{"formula": "Fe (polycrystal, for Pt, 1053 to 1693 K)", "source": "experimental", "diffusion prefactor D0 [cm²/s]": 2.7}
{"formula": "Ag (for Fe, 1053 to 1213 K)", "source": "experimental", "diffusion prefactor D0 [cm²/s]": 1.9}
{"formula": "La1.85Sr0.15CuO4 (tetragonal, for O, in the basal plane, 873 to 1173 K)", "source": "experimental", "diffusion prefactor D0 [cm²/s]": 6.5e-08}
{"formula": "Au0.5Zn0.5 (β′ (ordered), for Au, 701 to 923 K)", "source": "experimental", "diffusion prefactor D0 [cm²/s]": 0.33}
{"formula": "SiO2 (amorphous, vacancy mechanism, for O)", "source": "experimental", "diffusion prefactor D0 [cm²/s]": 0.00012}
{"formula": "Li (bcc, monovacancy term of two-exponential fit, for Li)", "source": "experimental", "diffusion prefactor D0 [cm²/s]": 0.038}
{"formula": "Fe (Fm-3m, γ, for C, 1173 to 1333 K)", "source": "experimental", "diffusion prefactor D0 [cm²/s]": 0.1}
{"formula": "Ag2S (for Cu, 443 to 993 K)", "source": "experimental", "diffusion prefactor D0 [cm²/s]": 0.00012}
{"formula": "Pd (α, for D, 293 to 373 K)", "source": "experimental", "diffusion prefactor D0 [cm²/s]": 0.0025}
{"formula": "Li (polycrystal, purity listed as 92.5%, for Na, 325 to 449 K)", "source": "experimental", "diffusion prefactor D0 [cm²/s]": 0.41}
{"formula": "Si (interstitial diffusion, for Cr, 1173 to 1523 K)", "source": "experimental", "diffusion prefactor D0 [cm²/s]": 0.01}
{"formula": "Co0.896Fe0.104 (polycrystal, fcc, for Co, 1333 to 1583 K)", "source": "experimental", "diffusion prefactor D0 [cm²/s]": 0.0161}
{"formula": "CuZn (β, disordered, 45.65-48.1 at.% Zn, for Cu, 770 to 1090 K)", "source": "experimental", "diffusion prefactor D0 [cm²/s]": 0.011}
{"formula": "Ni0.567Co0.433 (for Co, 1436 to 1666 K)", "source": "experimental", "diffusion prefactor D0 [cm²/s]": 0.52}
{"formula": "Nb0.9898Zr0.0102 (polycrystal, for O, 873 to 1373 K)", "source": "experimental", "diffusion prefactor D0 [cm²/s]": 0.000411}
{"formula": "Zr (for Fe, 1173 to 1673 K)", "source": "experimental", "diffusion prefactor D0 [cm²/s]": 0.0091}
{"formula": "Ni (dilute solution, for W, 1373 to 1673 K)", "source": "experimental", "diffusion prefactor D0 [cm²/s]": 1.8}
{"formula": "Mg (chemical diffusion, for La, 813 to 871 K)", "source": "experimental", "diffusion prefactor D0 [cm²/s]": 0.022}
{"formula": "V (for H)", "source": "experimental", "diffusion prefactor D0 [cm²/s]": 0.00031}
{"formula": "AgBr (for Cu, 343 to 678 K)", "source": "experimental", "diffusion prefactor D0 [cm²/s]": 0.0504}
{"formula": "Ni (below the Curie point, best fit to collected data, for H)", "source": "experimental", "diffusion prefactor D0 [cm²/s]": 0.00476}
{"formula": "Co0.211Ni0.789 (polycrystal, contains 0.1-0.2% Mg, for Co, 1433 to 1683 K)", "source": "experimental", "diffusion prefactor D0 [cm²/s]": 0.33}
{"formula": "Fe (for H)", "source": "experimental", "diffusion prefactor D0 [cm²/s]": 0.0016}
{"formula": "Fe (Im-3m, bcc, for C)", "source": "experimental", "diffusion prefactor D0 [cm²/s]": 0.0039}